Values from experiment

| compound | unit cell, experimental |
|---|---|
| Te (film, hexagonal, 60 nm film, 4000 Hz vibration during deposition) | a = 4.453 Å, c = 5.914 Å |
| NH4H2PO3 (monoclinic) | a = 6.276 Å, b = 8.239 Å, c = 8.91 Å |
| PtBi2 (pyrite type) | a = 6.696 Å |
| BaDy2O4 (CaFe2O4 type) | a = 10.415 Å, b = 12.147 Å, c = 3.476 Å |
| Fe0.75Rh0.25 (Fm-3m, fcc, quenched from 1000 C) | a = 3.671 Å |
| K (Im-3m, bcc, 100 K) | a = 5.25 Å |
| NaAlSi3O8 (albite) | a = 8.135 Å, b = 12.788 Å, c = 7.154 Å |
| V6Ga0.87Sb1.13 (cubic) | a = 4.896 Å |
| Hg2PbS2I2 (tetragonal) | a = 13.501 Å, c = 4.593 Å |
| CuInGeSe4 (tetragonal) | a = 5.64 Å |
| Sr4Er6Si6O24(OH)2 (apatite, hydrothermally synthesized) | a = 9.42 Å, c = 6.83 Å |
| NbS2 (high-temperature (hP6)) | a = 3.31 Å, c = 11.89 Å |